{"formula": "Pd0.5Ag0.5 (273 K)", "source": "measured", "thermal conductivity [W/(m K)]": 35}
{"formula": "Ru (polycrystal, 973.2 K)", "source": "measured", "thermal conductivity [W/(m K)]": 98}
{"formula": "Bi2Se3", "source": "measured", "thermal conductivity [W/(m K)]": 1.4}
{"formula": "U (polycrystal, annealed, 298 K)", "source": "measured", "thermal conductivity [W/(m K)]": 26}
{"formula": "Ba8Si46 (Pm-3n, type-I clathrate, 298 K)", "source": "measured", "thermal conductivity [W/(m K)]": 1.7}
{"formula": "SiO2 (amorphous, silica glass)", "source": "measured", "thermal conductivity [W/(m K)]": 1.2}
{"formula": "TiO2 (rutile, in the basal plane, 50 K)", "source": "measured", "thermal conductivity [W/(m K)]": 45}
{"formula": "ThN (high-density zone-melted, interpolated between measurements, 300 K)", "source": "measured", "thermal conductivity [W/(m K)]": 51}
{"formula": "ZrO2 (ceramic, approximate, 373 K)", "source": "measured", "thermal conductivity [W/(m K)]": 2}
{"formula": "Sn (interpolated between 291.2 and 303.2 K, 300 K)", "source": "measured", "thermal conductivity [W/(m K)]": 65}
{"formula": "Si3N4 (ceramic, commercial sintered ceramic, 295 K)", "source": "measured", "thermal conductivity [W/(m K)]": 30}
{"formula": "KBi6.33S10 (polycrystal, defect cosalite type)", "source": "measured", "thermal conductivity [W/(m K)]": 1.3}
{"formula": "Hf (polycrystal, 973.2 K)", "source": "measured", "thermal conductivity [W/(m K)]": 21}
{"formula": "BeO (ceramic, sample density 2.8 g/cm3, approximate, 673 K)", "source": "measured", "thermal conductivity [W/(m K)]": 90}
{"formula": "KI (typical value, depends on purity and specimen size, 0.4 K)", "source": "measured", "thermal conductivity [W/(m K)]": 6}
{"formula": "Ge (from smoothed fit to data, 250 K)", "source": "measured", "thermal conductivity [W/(m K)]": 70}
{"formula": "Zn", "source": "measured", "thermal conductivity [W/(m K)]": 104}
{"formula": "(BiS)1.2(TiS2)2 (lattice part, in-plane, in the basal plane, 770 K)", "source": "measured", "thermal conductivity [W/(m K)]": 0.3}
{"formula": "SiO2 (quartz, along c, 293 K)", "source": "measured", "thermal conductivity [W/(m K)]": 11}
{"formula": "K8Al8Sn38 (clathrate-I, 298 K)", "source": "measured", "thermal conductivity [W/(m K)]": 1.2}
{"formula": "Al2O3 (R-3c, ceramic, α (corundum), 99.5% alumina, 3.87 g/cm3, 373 K)", "source": "measured", "thermal conductivity [W/(m K)]": 26}
{"formula": "Cd (100 K)", "source": "measured", "thermal conductivity [W/(m K)]": 103}
{"formula": "Tl", "source": "measured", "thermal conductivity [W/(m K)]": 46}
{"formula": "CaO (400 K)", "source": "measured", "thermal conductivity [W/(m K)]": 20}
{"formula": "TiO2 (ceramic, corrected to zero porosity, 473 K)", "source": "measured", "thermal conductivity [W/(m K)]": 5}
{"formula": "Ti (polycrystal, commercial purity, 293 to 373 K)", "source": "measured", "thermal conductivity [W/(m K)]": 16}
{"formula": "Si3N4 (ceramic, substrate ceramic, density 3.22 g/cm3)", "source": "measured", "thermal conductivity [W/(m K)]": 90}
{"formula": "BeO (ceramic, 1273 K)", "source": "measured", "thermal conductivity [W/(m K)]": 20}
{"formula": "CaCO3 (R-3c, polycrystal, calcite, mineral aggregate, average over orientations, 298 K)", "source": "measured", "thermal conductivity [W/(m K)]": 3.6}
{"formula": "NiO (compact, 500 K)", "source": "measured", "thermal conductivity [W/(m K)]": 9.6}
{"formula": "Hf (polycrystal, α, 1400 K)", "source": "measured", "thermal conductivity [W/(m K)]": 24}
{"formula": "Ti3SiC2 (ceramic, approximate typical value)", "source": "measured", "thermal conductivity [W/(m K)]": 43}